Measured properties

As measured, SiC (P63mc, 4H, mean barrier of inhomogeneous contact, annealed at 700 C, with Ni, 98 to 473 K) is found to have a Schottky barrier for electrons of 1.69 eV. As measured, Ge (n-type Ge, low-temperature diode measurements, with NiGe) is found to have a Schottky barrier for electrons of 0.56 eV.